Measured properties

AlP (purest material, drift, 300 K) | experimental | electron mobility 60 cm²/(V s)
Cd2SnO4 (film, 1e+20 carriers per cm³, electroless deposition) | experimental | electron mobility 14 cm²/(V s)
Ga2O3 (C2/m, 2e+18 carriers per cm³, β, approximate, n-type, grown in reducing atmosphere, Hall) | experimental | electron mobility 100 cm²/(V s)
GaN (9.1e+15 carriers per cm³, unintentionally doped n-type, from Drude damping rate and effective mass 0.22, in the basal plane) | experimental | electron mobility 1570 cm²/(V s)
PbTe (7.2e+19 carriers per cm³, n-type, Bi-doped, 0.87 at. %, Hall, 77 K) | experimental | electron mobility 356 cm²/(V s)
GaP0.7As0.3 (1.8e+18 carriers per cm³, Te doped, 300 K) | experimental | electron mobility 85 cm²/(V s)
Ga2O3 (C2/m, film, β, Si-doped HVPE homoepitaxial layer, room-temperature carrier density 3.2e15 cm-3, Hall, 77 K) | experimental | electron mobility 5000 cm²/(V s)
GaAs (zincblende, 300 K) | experimental | electron mobility 8600 cm²/(V s)
ZnO (film, 5.4e+20 carriers per cm³, heavily B-doped, 4.6%, Hall) | experimental | electron mobility 58 cm²/(V s)
ZnO (P63mc, film, 1.2e+19 carriers per cm³, wurtzite, n-type, undoped, repeated growth and annealing in N2) | experimental | electron mobility 85 cm²/(V s)
C (film, 1e+15 carriers per cm³, diamond, P-doped, hot-filament CVD film) | experimental | electron mobility 50 cm²/(V s)
ZnO (film, 6e+20 carriers per cm³, H-doped by H2 plasma, deposited at 200 C) | experimental | electron mobility 15 cm²/(V s)